Measured properties

By experiment, one obtains for Au2BaSnS4 (C2221) a density of 6.418 g/cm³.
By experiment, one obtains for C60 (fcc fullerite) a density of 1.65 g/cm³.
Measurements on Mn3(PO4)2(H2O)3 yield a density of 3.1 g/cm³.
By experiment, one obtains for NiAsS (gersdorffite, 299 K) a density of 5.964 g/cm³.
By experiment, one obtains for Rh2Ge (orthorhombic) a density of 11.2 g/cm³.
By experiment, one obtains for KCl (sylvite, initial density of shock-wave samples) a density of 1.986 g/cm³.
By experiment, one obtains for CaCl2(H2O)6 (antarcticite) a density of 1.715 g/cm³.
Measurements on Ca4Mn6Si4O16(OH)8(H2O)18 (kittatinnyite, calculated from X-ray cell) yield a density of 2.62 g/cm³.
By experiment, one obtains for Sn2OSO4 (calculated from X-ray cell) a density of 4.35 g/cm³.
By experiment, one obtains for LiAlSi2O6 (β-spodumene) a density of 2.406 g/cm³.
By experiment, one obtains for Pt (Fm-3m, fcc) a density of 21.48 g/cm³.
Measurements on La2GaN3 (calculated from X-ray cell, 167 K) yield a density of 6.97 g/cm³.